Reported measurements

## OsAsS (approximate value, diffuse reflectance, 298 K)
Experimental results
optical gap: 1.3 eV

## Zn0.7Mg0.3O (P63mc, film, wurtzite, nominal composition, grown at 500 C, optical transmission, 298 K)
Experimental results
optical gap: 3.5 eV

## Si (bulk, absorption onset)
Experimental results
optical gap: 1.1 eV

## SnS2 (P-3m1, film, CdI2 type, direct-gap extrapolation, sulphurised at 350 C, absorbance Tauc plot)
Experimental results
optical gap: 2.0 eV

## Ag3SbS3 (pyrargite, absorption edge, 300 K)
Experimental results
optical gap: 1.9 eV

## GaP (F-43m, zincblende, optical reflectance and absorption, 293 K)
Experimental results
optical gap: 2.2 eV

## CdS (film, direct, air annealed, chemical bath pH 9, optical transmission)
Experimental results
optical gap: 2.4 eV

## Se (amorphous, absorption energy)
Experimental results
optical gap: 2.2 eV